Values from experiment

FeSn (P6/mmm, CoSn type (B35)) | experimental | unit cell a = 5.303 Å
SiO2 (zeolite theta-1) | experimental | unit cell a = 13.836 Å, b = 17.415 Å, c = 5.042 Å
PdH (Fm-3m, NaCl type, approximate value) | experimental | unit cell a = 4.1 Å
PrNi0.5Ga3.5 (I4/mmm, BaAl4 type) | experimental | unit cell a = 4.275 Å, c = 10.31 Å
KNaCaY2Si6O12(OH)10(H2O)4 (ashcroftine) | experimental | unit cell a = 34.11 Å, c = 17.52 Å
CaC2 (tetragonal) | experimental | unit cell a = 3.87 Å, c = 6.37 Å
MgIn (P4/mmm, β'', L10, approximate composition, stable below about 300 C) | experimental | unit cell a = 3.24 Å, c = 4.38 Å
KAlSiO4 (P6322, kalsilite) | experimental | unit cell a = 5.16 Å, c = 8.69 Å
Ga39Na22 (oP244) | experimental | unit cell a = 15.585 Å, b = 14.948 Å, c = 21.632 Å
LiBH4 (P63mc, hexagonal, high-temperature phase, above about 105 C) | experimental | unit cell a = 4.28 Å, c = 6.95 Å
TbCoGa (TiNiSi type) | experimental | unit cell a = 7.071 Å, b = 4.422 Å, c = 6.946 Å
Sr5Bi3 (P63/mcm, Mn5Si3 type) | experimental | unit cell a = 9.63 Å, c = 7.63 Å
LiSrN (P42/mmc) | experimental | unit cell a = 3.924 Å, c = 7.085 Å
SrS (Fm-3m, halite, 298 K) | experimental | unit cell a = 6.02 Å
LiNi0.3133Mn0.3133Co0.3133Fe0.06O2 (powder, layered rock-salt, rhombohedral) | experimental | unit cell a = 2.867 Å, c = 14.276 Å
Ce0.6Y0.4PdAl (P-62m, ZrNiAl type, phase 1 of two coexisting isostructural phases, nominal composition, 298 K) | experimental | unit cell a = 7.19 Å, c = 4.103 Å
HfI3.35 (β-TiCl3 type, Hf-deficient, subcell) | experimental | unit cell a = 7.23 Å
Ag2In2SiSe6 (monoclinic) | experimental | unit cell a = 12.668 Å, b = 7.457 Å, c = 12.613 Å
Ag2HgSnSe4 (orthorhombic) | experimental | unit cell c = 6.99 Å
HgBa2Ca6Cu7O16 (P4/mmm, O16+delta) | experimental | unit cell a = 3.851 Å, c = 28.406 Å
HgTe (293 K) | experimental | unit cell a = 6.459 Å
PbZn(VO4)(OH) (descloizite) | experimental | unit cell a = 9.416 Å, b = 7.593 Å, c = 6.057 Å
Pb8K2(PO4)6 (P63/m, apatite) | experimental | unit cell a = 9.827 Å, c = 7.304 Å
Li3P (P63/mmc, Na3As type) | experimental | unit cell a = 4.273 Å
Ga2Y (P6/mmm, AlB2 type) | experimental | unit cell a = 4.217 Å, c = 4.111 Å
Rb2PuF7 (K2NbF7 type) | experimental | unit cell a = 6.27 Å, b = 13.41 Å, c = 8.88 Å
NiSi (MnP structure, 298 K) | experimental | unit cell a = 5.175 Å, b = 3.321 Å, c = 5.609 Å
KInSnS4 (hexagonal) | experimental | unit cell a = 3.745 Å, c = 8.434 Å
Na7U6F31 (R-3, rhombohedral, hexagonal axes) | experimental | unit cell a = 14.72 Å, c = 9.84 Å
CaNiSi2O6 (clinopyroxene) | experimental | unit cell a = 9.737 Å, b = 8.899 Å, c = 5.231 Å
Li6P6O18(H2O)5 (triclinic) | experimental | unit cell a = 9.49 Å, b = 8.069 Å, c = 7.81 Å
YbGaMnO4 (R-3m, (1,1)-type) | experimental | unit cell a = 3.442 Å